Values from experiment

Experiment gives KH2PO4 (312 K) a thermal conductivity of 1.21 W/(m K).

Experiments find that W2B5 (293 K) has a thermal conductivity of 31.8 W/(m K).